According to lab measurements, CaF2 (Fm-3m, at 9429 nm, fluorite, 291 K) has a refractive index of 1.3.
According to lab measurements, NiCO3(H2O)6 (at 589 nm, hellyerite, middle principal value) has a refractive index of 1.5.
According to lab measurements, FeSO4(H2O)7 (at 589 nm, melanterite) has a refractive index of 1.5.
In the laboratory, CdSe (at 2000 nm, hexagonal, in the basal plane, 298 K) shows a refractive index of 2.5.
In the laboratory, TiO2 (I41/amd, at 589 nm, anatase, in the basal plane, 723 K) shows a refractive index of 2.6.
According to lab measurements, CaSrV2O7(H2O)3 (at 589 nm, delrioite, greatest principal value) has a refractive index of 1.9.
According to lab measurements, RbCl (Fm-3m, at 589 nm, NaCl type, 291 K) has a refractive index of 1.5.
According to lab measurements, TeO2 (at 476.5 nm, paratellurite, in the basal plane, 298 K) has a refractive index of 2.3.
According to lab measurements, CaF2 (Eu-doped) has a refractive index of 1.4.
In the laboratory, Cs2Cd(SO4)2(H2O)6 (at 589 nm, least principal value, 298 K) shows a refractive index of 1.5.
In the laboratory, ZnGeN2 (film, at 632.8 nm, TM guided mode, assumed to be n_y, in the basal plane) shows a refractive index of 2.3.
In the laboratory, Al2O3 (R-3c, at 500 nm, sapphire, in the basal plane) shows a refractive index of 1.8.